{"formula": "NbSi2 (P6222, at 12398 nm, C40, along c)", "source": "experimental", "extinction coefficient": 20}
{"formula": "Rh (film, at 2500 nm, indicative, varies with preparation)", "source": "experimental", "extinction coefficient": 16}
{"formula": "CdS (film, at 550 nm)", "source": "experimental", "extinction coefficient": 0.14}
{"formula": "Ni (at 1000 nm, 298 K)", "source": "experimental", "extinction coefficient": 5.1}
{"formula": "Cr5Si3 (film, at 590.4 nm, polycrystalline film)", "source": "experimental", "extinction coefficient": 2.1}
{"formula": "Au (film, at 1000 nm, thin film deposited in vacuum)", "source": "experimental", "extinction coefficient": 6}
{"formula": "FeSi2 (film, at 590.4 nm, β, orthorhombic, epitaxial on Si)", "source": "experimental", "extinction coefficient": 2.8}
{"formula": "MoSi2 (I4/mmm, at 281.8 nm, C11b, along c)", "source": "experimental", "extinction coefficient": 3.2}
{"formula": "Cu (at 365 nm)", "source": "experimental", "extinction coefficient": 1.9}
{"formula": "VO2 (film, at 1540 nm, insulating state, below the transition, 298 K)", "source": "experimental", "extinction coefficient": 0.47}
{"formula": "Ge2Sb2Te5 (film, at 780 nm, crystalline, 298 K)", "source": "experimental", "extinction coefficient": 3.6}
{"formula": "NaCl (at 25000 nm)", "source": "experimental", "extinction coefficient": 0.0035}
{"formula": "TiO2 (film, at 400 nm, evaporated layer)", "source": "experimental", "extinction coefficient": 0.05}
{"formula": "Ti (at 1060 nm, 298 K)", "source": "experimental", "extinction coefficient": 4}
{"formula": "As2Se3 (amorphous, film, at 3800 nm)", "source": "experimental", "extinction coefficient": 0.003}
{"formula": "Au (at 10000 nm, 300 K)", "source": "experimental", "extinction coefficient": 73}